Experimental results

[measured] Ni (298 K): volume thermal expansion coefficient = 40 10⁻⁶/K